Values from experiment

Cu (2p3/2, for Cu) by measurement -> core-level binding energy 932.8 eV